| formula | static permittivity, lab-measured |
|---|---|
| SiO2 (amorphous, film, 80 Å thermally grown oxide before nitridation) | 3.9 |
| KH2PO4 (low-temperature value from linear fit of data 15 mK to 7 K, extrapolated to 0 K, 0 K) | 4.9 |
| Si (298 K) | 11.9 |
| Bi0.47Na0.47Ba0.06TiO3 (ceramic) | 396 |
| Ba0.48Sr0.32Nd0.2Mg0.1Ti0.9O3 (ceramic, at 2.83 GHz, sintered at 1550 C) | 193 |
| BaTi4O9 (ceramic, approximate, microwave dielectric) | 39 |
| Ge | 15.6 |
| Ca0.6Sm0.4Ti0.6Ga0.4O3 (ceramic, at microwave frequency) | 42 |
| NiO (Fm-3m, rocksalt) | 11.8 |
| Ca3Al2O6 (ceramic, microwave frequency, sintered at 1425 C) | 14.5 |
| TiO2 (I41/amd, anatase) | 30 |
| CaO (at 1 MHz) | 11.1 |
| KH2AsO4 (along c, 298 K) | 24 |
| GaSb (sphalerite) | 14.8 |
| SiO2 (amorphous, film, oxide on p-Si) | 3.8 |
| BaTiO3 (along c) | 160 |
| NaCl (at 100 kHz, 298 K) | 5.9 |
| ZnO (constant stress (unclamped), along polar axis, along c) | 11 |
| GaN (300 K) | 9.5 |
| Sr0.2Ca0.8Zr0.96Ti0.04O3 (ceramic, perovskite, microwave frequency) | 34 |
| PbYb0.25Nb0.25Ti0.5O3 (film, perovskite, epitaxial (001) film, along [001]) | 1000 |
| AlN (ceramic, at 1 MHz, 98% pure) | 10 |
| ZnS (unclamped, at 10 kHz, along a, 77 K) | 8.14 |
| CaSO4 (anhydrite, at about 100 MHz, along c) | 6.35 |